Reported measurements

When CeAuIn (Fe2P type) is measured, the Curie-Weiss temperature is -10 K.